Laboratory data

Fe2O3 (R-3c, hematite, below Morin transition; canted above it) | experimental | magnetic order antiferromagnetic
NdN | experimental | magnetic order ferromagnetic
RbMg0.32Co0.68F3 (6H) | experimental | magnetic order ferrimagnetic
NpCr2Ge2 (I4/mmm, ThCr2Si2 type) | experimental | magnetic order antiferromagnetic